Yb4(SiO4)3 (at 589 nm, middle principal value) was studied experimentally, and its refractive index equals 1.8.

BaVSi2O7 (at 589 nm, suzukiite, single value) was studied experimentally, and its refractive index equals 1.7.

NaCl (at 1000 nm) was studied experimentally, and its refractive index equals 1.5.

As measured, TaN (film, at 488 nm) is found to have a refractive index of 3.5.

As measured, Fe2O3 (R-3c, at 671 nm, hematite, least principal value) is found to have a refractive index of 2.8.

As measured, PbF2 (at 589 nm, 291.65 K) is found to have a refractive index of 1.8.

As measured, H2O (at 589 nm, ice, single listed index) is found to have a refractive index of 1.3.

NH4Cl (at 589 nm, solid, cubic) was studied experimentally, and its refractive index equals 1.6.

HfO2 (film, at 550 nm, reactive low voltage ion plated, arc current 40 A, O2 pressure 20e-4 mbar) was studied experimentally, and its refractive index equals 2.1.

As measured, Ge (transparent region) is found to have a refractive index of 4.

As measured, SiO2 (quartz, mean of principal indices) is found to have a refractive index of 1.5.

As measured, CaF2 (Fm-3m, at 185.2 nm, fluorite, 291 K) is found to have a refractive index of 1.5.